Reported measurements

composition, source, unit cell
Ag3AuS2 (uytenbogaardtite), measured, "a = 9.75 Å, c = 9.85 Å"
"LuFe4B (P6/mmm, CeCo4B type, 298 K)", measured, c = 6.98 Å
"HgSe (F-43m, zincblende)", measured, a = 6.08 Å
"LaTiO3 (orthorhombic perovskite, 298 K)", measured, b = 5.57 Å
"Au2Bi (Fd-3m, maldonite (Cu2Mg type), 298 K)", measured, a = 7.96 Å
CaTiSiO5 (titanite), measured, "a = 7.07 Å, b = 8.72 Å, c = 6.57 Å"
"PrBa2Cu2.4Fe0.6O7 (ceramic, oxygen content 7-δ)", measured, "a = 3.92 Å, b = 3.92 Å, c = 11.71 Å"
"MgAl2O4 (F-43m, spinel)", measured, a = 8.09 Å